Measured properties

Experiment gives AuSn4 (specific gravity of alloy at this composition, 297.8 K) a density of 8.931 g/cm³.
Experiment gives Cs2Pt2(NO2)2(NH3)2Br6 (Pnma) a density of 4.5 g/cm³.
Experiments find that CdBr2 (hexagonal) has a density of 5.192 g/cm³.
Experiments find that PuO2 (Fm-3m, fluorite, X-ray density) has a density of 11.46 g/cm³.
Experiments find that Sc3In (P63/mmc, hexagonal) has a density of 4.38 g/cm³.
Experiment gives GdGaSe3 (orthorhombic) a density of 6.95 g/cm³.
Experiments find that MnS2 (hauerite) has a density of 3.46 g/cm³.
Experiment gives Ag2Te (I, cubic, 1098 K) a density of 7.702 g/cm³.
Experiment gives Yb (fcc, 293 K) a density of 6.966 g/cm³.
Experiments find that Hf (alpha, hcp) has a density of 13.09 g/cm³.
Experiment gives Ca5(PO4)3F (P63/m, fluorapatite, natural crystal, 0.41% Cl and 1.43% rare earths) a density of 3.216 g/cm³.
Experiments find that Pb3(AsO4)2 (298 K) has a density of 7.3 g/cm³.